Experiments find that Ir (Fm-3m, fcc, 293 K) has a linear thermal expansion coefficient of 6.84 10⁻⁶/K.
Experiment gives Re (P63/mmc, hcp, 293 K) a linear thermal expansion coefficient of 6.7 10⁻⁶/K.
Experiment gives Fe4N (291 to 659 K) a linear thermal expansion coefficient of 7.9 10⁻⁶/K.
Experiments find that Al2O3 (ceramic, 99.8% alumina, sintered, not fully dense, 73 to 298 K) has a linear thermal expansion coefficient of 3.4 10⁻⁶/K.
Experiment gives SnO2 (P42/mnm, cassiterite, along c, 313 K) a linear thermal expansion coefficient of 3.92 10⁻⁶/K.
Experiments find that Ti2SC (along a) has a linear thermal expansion coefficient of 8.6 10⁻⁶/K.
Experiment gives Ni (wrought, 298 K) a linear thermal expansion coefficient of 13.3 10⁻⁶/K.
Experiments find that ZnO (zincite, along c) has a linear thermal expansion coefficient of 5 10⁻⁶/K.
Experiment gives KAlSi2O6 (leucite) a linear thermal expansion coefficient of 25 10⁻⁶/K.
Experiments find that Si (film, polysilicon film, approximate) has a linear thermal expansion coefficient of 2.8 10⁻⁶/K.
Experiment gives LiAlSiO4 (ceramic, β-eucryptite, sample Li4, 298 to 673 K) a linear thermal expansion coefficient of -4.68 10⁻⁶/K.
Experiment gives SrTiO3 (perovskite, 100 to 300 K) a linear thermal expansion coefficient of 9.5 10⁻⁶/K.
Experiments find that Al (mean from 0 °C, 273.15 to 323.15 K) has a linear thermal expansion coefficient of 23.4 10⁻⁶/K.
Experiments find that Y2.24Gd0.76Fe5O12 (polycrystal, 623 K) has a linear thermal expansion coefficient of 11 10⁻⁶/K.
Experiment gives Re0.248W0.752 (25 wt% Re, well-annealed, provisional values, 1800 K) a linear thermal expansion coefficient of 7.2 10⁻⁶/K.
Experiments find that Cu (1173 K) has a linear thermal expansion coefficient of 22.5 10⁻⁶/K.
Experiments find that S (rhombic, room temperature or 0-100 C mean) has a linear thermal expansion coefficient of 64 10⁻⁶/K.
Experiments find that KCl (283 K) has a linear thermal expansion coefficient of 36.9 10⁻⁶/K.
Experiments find that BN (pyrolytic, perpendicular to deposition direction, 298 to 373 K) has a linear thermal expansion coefficient of -2 10⁻⁶/K.
Experiments find that TiO2 (brookite, along b, 298 to 898 K) has a linear thermal expansion coefficient of 7 10⁻⁶/K.
Experiment gives Al2O3 (fibre) a linear thermal expansion coefficient of 7 10⁻⁶/K.
Experiments find that Mo (293 to 373 K) has a linear thermal expansion coefficient of 4.86 10⁻⁶/K.
Experiments find that Cd (291 K) has a linear thermal expansion coefficient of 29 10⁻⁶/K.
Experiment gives Rh (273 to 373 K) a linear thermal expansion coefficient of 8.5 10⁻⁶/K.